Experimental results

Pb0.9765Tl0.0235 (from single-crystal elastic constants, 77 K) | measured | bulk modulus 48 GPa
MnTe2 (Pa-3, pyrite) | measured | bulk modulus 32 GPa
H2O (Pn-3m, ice VII, Birch-Murnaghan fit, extrapolated to zero pressure, 300 K) | measured | bulk modulus 24 GPa
Au (isothermal, reduced from shock-wave data, 300 K) | measured | bulk modulus 168 GPa
W0.53NbMoTa (polycrystal, bcc, as laser-clad deposit, some gas porosity) | measured | bulk modulus 192 GPa
UB2 | measured | bulk modulus 216 GPa
BC2N (cubic) | measured | bulk modulus 282 GPa
Ca3Al2Si3O12 (powder, grossular) | measured | bulk modulus 168 GPa
Pd (from cubic single-crystal elastic constants, 180 K) | measured | bulk modulus 192 GPa
B | measured | bulk modulus 187 GPa
Mg2SiO4 (β-phase (wadsleyite)) | measured | bulk modulus 172 GPa
LiCl (Fm-3m, rock salt, isothermal, 300 K) | measured | bulk modulus 27 GPa